Values from experiment

Measurements on AgI (P63mc, wurtzite, direct, 4.5 K) yield a band gap of 3.02 eV.

By experiment, one obtains for CdS (film, direct, chemical bath deposited) a band gap of 2.4 eV.

Measurements on WO3 (P-1, δ (triclinic), before transition to ε phase near -40 C) yield a band gap of 2.6 eV.

Measurements on Y2O3 (phosphor host, Eu activated) yield a band gap of 5.6 eV.

By experiment, one obtains for Al2O3 (film) a band gap of 7.9 eV.

Measurements on InN (cubic, bulk, below room temperature) yield a band gap of 0.58 eV.

By experiment, one obtains for AlAs (indirect, 300 K) a band gap of 2.16 eV.

Measurements on InAs (direct, extrapolated to 0 K, 0 K) yield a band gap of 0.43 eV.

By experiment, one obtains for YVO4 a band gap of 3.5 eV.

Measurements on GaSb (n-type) yield a band gap of 0.7 eV.

Measurements on NaBr (Fm-3m, rock salt, mostly low-temperature values) yield a band gap of 7.1 eV.

Measurements on ZrSiO4 (body-centred tetragonal, approximate) yield a band gap of 6.5 eV.